Values from experiment

Measurements on LiNbO3 (at 633 nm, r22, 298 K) yield a Pockels coefficient of 6.8 pm/V.
By experiment, one obtains for LiNbO3 (r13) a Pockels coefficient of 10 pm/V.
Measurements on Bi12TiO20 (I23, sillenite, r41) yield a Pockels coefficient of 5.2 pm/V.
Measurements on LiNbO3 (at 1550 nm, r33) yield a Pockels coefficient of 31 pm/V.
By experiment, one obtains for KH2PO4 (at 633 nm, r41, adiabatic, about 10 kHz) a Pockels coefficient of 8.6 pm/V.
By experiment, one obtains for RbTiOAsO4 (at 632.8 nm, r33, unclamped, 298 K) a Pockels coefficient of 40 pm/V.
By experiment, one obtains for LiNbO3 (at 633 nm, trigonal 3m, rc = r33 - (no/ne)^3 r13, unclamped) a Pockels coefficient of 21 pm/V.
By experiment, one obtains for GaAs (F-43m, at 1150 nm, zincblende, r41, unclamped) a Pockels coefficient of 1.4 pm/V.